- Ce2Mg3(NO3)12(H2O)24 (trigonal, along c, 200 K): linear thermal expansion coefficient (lab-measured) 72.2 10⁻⁶/K